Laboratory data

## SiO2 (two to five layer graphene on silicon oxide, with C)
Measured results
work of adhesion: 0.31 J/m²

## Al2O3 (liquid metal, with Au)
Measured results
work of adhesion: 0.265 J/m²

## C (graphite, liquid metal, carbon-free melt, non-equilibrium contact, with Pt, 2073 K)
Measured results
work of adhesion: 2.19 J/m²

## MgO ((100) face, solid metal particles, ultrahigh vacuum, with Cu)
Measured results
work of adhesion: 1.92 J/m²

## C (diamond, liquid metal, with Ge, 1373 K)
Measured results
work of adhesion: 0.316 J/m²

## Al2O3 (R-3c, (0001) face, α, liquid metal, in He, with Pd)
Measured results
work of adhesion: 1 J/m²

## NiO (liquid metal, with Cu, 1373 K)
Measured results
work of adhesion: 0.99 J/m²

## Al2O3 (liquid metal, no Ti added, with Cu, 1423 K)
Measured results
work of adhesion: 0.461 J/m²

## Al2O3 (sapphire, liquid metal, corrected to 1500 C, with Ni0.9924In0.0076, 1773 K)
Measured results
work of adhesion: 1.13 J/m²

## C ((111) face, diamond, liquid metal, face roughness Ra 0.051 um, with Cu, 1373 K)
Measured results
work of adhesion: 0.098 J/m²

## BN (hexagonal, liquid metal, nonreactive, with Cu, 1373 K)
Measured results
work of adhesion: 0.225 J/m²

## MgO ((100) face, solid metal particles, ultrahigh vacuum, with Au)
Measured results
work of adhesion: 0.67 J/m²

## ZrB2 (liquid metal, with Ni)
Measured results
work of adhesion: 2.02 J/m²

## Al2O3 (solid metal, with Ag, 973 K)
Measured results
work of adhesion: 0.435 J/m²

## Al2O3 (liquid metal, with Co, 1803 K)
Measured results
work of adhesion: 1.14 J/m²

## ZrO2 (liquid metal, with Ni)
Measured results
work of adhesion: 1.16 J/m²

## C (monolayer, graphene, Cu-coated tip on monolayer graphene, Maugis-Dugdale analysis, with Cu)
Measured results
work of adhesion: 0.75 J/m²

## H2O (ice, liquid metal, HF-doped ice, with Hg, 263 K)
Measured results
work of adhesion: 0.36 J/m²

## SiC (ceramic, liquid metal, hot-pressed SiC with B4C, with Sn, 1373 K)
Measured results
work of adhesion: 0.064 J/m²

## C (graphite, liquid alloy, with Sn0.93Ti0.07, 1423 K)
Measured results
work of adhesion: 0.9 J/m²

## TiB2 (liquid metal, in argon, with Fe)
Measured results
work of adhesion: 1.65 J/m²

## NbB2 (liquid metal, argon, with Co)
Measured results
work of adhesion: 3.46 J/m²

## TiC (ceramic, liquid metal, reactive wetting, after 120 min in argon, with Al0.964Cu0.036, 1173 K)
Measured results
work of adhesion: 1.472 J/m²

## BN (hexagonal, liquid metal, with Si, 1773 K)
Measured results
work of adhesion: 0.565 J/m²

## C (graphite, liquid metal, with In)
Measured results
work of adhesion: 0.105 J/m²

## Al2O3 (solid metal, with Pt)
Measured results
work of adhesion: 1.817 J/m²

## ThO2 (liquid metal, with Fe, 1823 K)
Measured results
work of adhesion: 1.09 J/m²

## MgO ((100) face, solid Pd particles annealed at 450 C, using Pd(100) surface energy 1.64 J/m2, with Pd)
Measured results
work of adhesion: 0.9 J/m²

## C (graphite, liquid metal, nonreactive, with Cu, 1373 K)
Measured results
work of adhesion: 0.315 J/m²

## SiO2 (amorphous, few-layer graphene on substrate, with C)
Measured results
work of adhesion: 0.31 J/m²

## Al2O3 (liquid metal, at metal's melting point, with Sn)
Measured results
work of adhesion: 0.204 J/m²

## TiO1.14 (liquid metal, with Cu, 1423 K)
Measured results
work of adhesion: 1.48 J/m²